Al10V is metallic, so its gap is 0 eV.

NbNi2Al has a gap of 0 eV. It is a metal.